compound	defect level below the conduction band (experimental) [eV]
Ge (acceptor, 2-/3-, substitutional, uncorrected for capture activation, for Ag)	0.144
GaN (for Mg-H complex)	0.62
InP (electron trap, oxygen-doped InP, for O)	0.51
GaN (P63mc, wurtzite, interstitial, for C)	1.35
Ge (acceptor, for Au)	0.05
Si (electron trap, quenched, for Mn)	0.41
Si (acceptor, (0/-), activation enthalpy, for NiH complex)	0.17
Si (donor, ion-implanted layer, for N)	0.045